In the laboratory, W (bcc, for W-W) shows a bond length of 2.72 Å.
According to lab measurements, Pb(UO2)2(V2O8)(H2O)5 (curienite, shortest bond, in uranyl group, for U-O) has a bond length of 1.66 Å.
According to lab measurements, Ce (Fm-3m, A1 (fcc), high-density form made by cooling, for Ce-Ce, 80 K) has a bond length of 3.41 Å.
In the laboratory, CaSb2O6 (P-31m, powder, hexagonal, P-31m, doped with 2 mol% Mn4+, for Sb-O) shows a bond length of 2.02 Å.
In the laboratory, YbBO3 (R-3c, β, calcite type, for B-O) shows a bond length of 1.378 Å.
In the laboratory, NH4IO3 (one of three inequivalent bonds, for I-O) shows a bond length of 1.77 Å.
According to lab measurements, Hg (rhombohedral, for Hg-Hg, 227 K) has a bond length of 3.005 Å.
In the laboratory, Sn (four-coordinate structure, for Sn-Sn) shows a bond length of 2.81 Å.
According to lab measurements, Pd7P3 (R3, rhombohedral, for Pd-P) has a bond length of 2.18 Å.
According to lab measurements, SnF4 (shortest (terminal) of three M-X distances in the MX6 octahedron, for Sn-F) has a bond length of 1.874 Å.
In the laboratory, HoOCl (P4/nmm, PbFCl type, single M-Cl bond, for Ho-Cl) shows a bond length of 3.04 Å.
According to lab measurements, Co9S8 (cF68, octahedral Co(1) to S(2), for Co-S) has a bond length of 2.39 Å.
In the laboratory, Mo3Ge (Pm-3n, A15, for Mo-Mo) shows a bond length of 2.47 Å.
According to lab measurements, Yb2SiO5 (C2/c, RE Oxy B type, monoclinic B2/b, mean over SiO4 tetrahedron, for Si-O) has a bond length of 1.63 Å.
In the laboratory, V3O5 (mean in octahedron 2 (V3-V4), for V-O) shows a bond length of 2.018 Å.
According to lab measurements, Ca3Si3O8(OH)2 (rosenhahnite, average over Ca coordination polyhedra, for Ca-O) has a bond length of 2.442 Å.
According to lab measurements, TiS2 (for Ti-S) has a bond length of 2.42 Å.
In the laboratory, KAlSi3O8 (P-1, microcline, mean over T2(m) tetrahedron, for Si-O) shows a bond length of 1.611 Å.
According to lab measurements, NH4HF2 (Pmna, F(1)-H-F(1) across hydrogen bond, for F-F) has a bond length of 2.275 Å.
According to lab measurements, CrCl3 (R-3, rhombohedral, shorter of two distances, below 240 K transition, for Cr-Cl) has a bond length of 2.328 Å.
According to lab measurements, AlN (P63mc, wurtzite, for Al-N) has a bond length of 1.897 Å.
According to lab measurements, Mn3Zn0.5Ge0.5N (for Mn-N, 295 K) has a bond length of 1.9595 Å.
According to lab measurements, LuB2 (P6/mmm, AlB2 type, shortest metal-boron distance, from lattice constants, for Lu-B) has a bond length of 2.635 Å.
In the laboratory, SiO2 (α-quartz, longer of two Si-O bonds, for Si-O) shows a bond length of 1.612 Å.
In the laboratory, Y3Fe5O12 (Ia-3d, garnet, shorter of two dodecahedral distances, for Y-O) shows a bond length of 2.37 Å.
According to lab measurements, SiC (amorphous, amorphised by Na ion irradiation, for Si-C) has a bond length of 1.93 Å.
In the laboratory, Os (P63/mmc, hcp, average over the 12 near neighbours, for Os-Os) shows a bond length of 2.7 Å.
According to lab measurements, Ca0.92Na0.08FFeAs (P4/nmm, ZrCuSiAs type, for Fe-As) has a bond length of 2.4 Å.
According to lab measurements, HgSb4S8 (livingstonite, for S-S) has a bond length of 2.06 Å.
In the laboratory, ZrSiO4 (I41/amd, zircon, 4 shorter of 8 bonds, for Zr-O) shows a bond length of 2.13 Å.
According to lab measurements, MgSO4(H2O)4 (water 3, H2, for O-H) has a bond length of 0.99 Å.
According to lab measurements, K2AlF5 (Pbcn, K2AlF5-2, shortest K-F, K(2)-F(4), for K-F, 293 K) has a bond length of 2.583 Å.